composition	reflectance (measured) [%]
Ni (at 10600 nm)	98
CuSe (P63/mmc, at 700 nm, klockmannite, R2, higher of the anisotropic pair)	30.8
Cu2S (at 1000 nm, chalcocite, mean over polished natural grains, unpolarised)	23.7
As (at 550 nm, ordinary ray, read from dispersion curve, natural mineral, in the basal plane)	45
CuS (P63/mmc, at 580 nm, covellite, polarised, R2 of the R1-R2 pair)	19.3
SiO2 (at 500 nm, quartz, 298 K)	4
Ag (at 580 nm, native silver)	89.4
CuAgSe (at 640 nm, eucairite, R2, polished section)	35